Measured properties

Mg0.92Fe0.08O (polycrystal, approximate value) by measurement -> pressure derivative of the bulk modulus 3.7
Ti2GaN (hexagonal, from compression to about 50 GPa) by measurement -> pressure derivative of the bulk modulus 3.5
RbI (8-coordinate, high-pressure phase) by measurement -> pressure derivative of the bulk modulus 4.8
MgO (Fm-3m, periclase, adiabatic) by measurement -> pressure derivative of the bulk modulus 4.5
Ca3Al2Si3O12 (powder, grossular) by measurement -> pressure derivative of the bulk modulus 6.2
Xe (solid, 4 K) by measurement -> pressure derivative of the bulk modulus 7.2
Mg2SiO4 (forsterite) by measurement -> pressure derivative of the bulk modulus 4.3
YH3 (hexagonal (hcp metal sublattice)) by measurement -> pressure derivative of the bulk modulus 5
BN (F-43m, c-BN) by measurement -> pressure derivative of the bulk modulus 4.1
Ag (298 K) by measurement -> pressure derivative of the bulk modulus 6.18
RbCl (Fm-3m, rock salt, adiabatic, 298 K) by measurement -> pressure derivative of the bulk modulus 4.55
PbSe by measurement -> pressure derivative of the bulk modulus 4.9
Zr by measurement -> pressure derivative of the bulk modulus 3.1
NaCl (Fm-3m, rock salt, adiabatic modulus, 300 K) by measurement -> pressure derivative of the bulk modulus 5.26
BaCrO4 by measurement -> pressure derivative of the bulk modulus 6.8
Cl (solid) by measurement -> pressure derivative of the bulk modulus 5.2
Ca by measurement -> pressure derivative of the bulk modulus 2.5
NiFe2O4 (polycrystal, isothermal derivative of adiabatic modulus, 298 K) by measurement -> pressure derivative of the bulk modulus 4.53
Cd (adiabatic modulus, isothermal pressure derivative, 298 K) by measurement -> pressure derivative of the bulk modulus 6.65
NaCl (195 K) by measurement -> pressure derivative of the bulk modulus 5.123
InP (from measured pressure dependence of elastic constants) by measurement -> pressure derivative of the bulk modulus 4.59
Nd by measurement -> pressure derivative of the bulk modulus 3
RbMnF3 (Pm-3m, cubic perovskite, adiabatic) by measurement -> pressure derivative of the bulk modulus 4.92
Li2O (Fm-3m, anti-fluorite) by measurement -> pressure derivative of the bulk modulus 3.5